Experiment gives TlIO3 (at 1064 nm, d24, relative to LiIO3 d33) a second-harmonic coefficient of 3.85 pm/V.

Experiment gives LiB3O5 (d33) a second-harmonic coefficient of 0.04 pm/V.

Experiment gives Ag3SbS3 (at 10600 nm, pyrargyrite, d22) a second-harmonic coefficient of 8.2 pm/V.

Experiments find that KNbO3 (orthorhombic (mm2), d24, fundamental 1064 nm where available) has a second-harmonic coefficient of -12.5 pm/V.

Experiment gives BiB3O6 (at 1079.5 nm, d16) a second-harmonic coefficient of 2.8 pm/V.

Experiment gives KNbO3 (at 1064 nm, d31) a second-harmonic coefficient of -12.8 pm/V.

Experiment gives Ba2NaNb5O15 (at 1064.2 nm, d33, relative to d11 of quartz) a second-harmonic coefficient of 16.5 pm/V.

Experiments find that ZnO (at 1058 nm, hexagonal, d33) has a second-harmonic coefficient of -5.86 pm/V.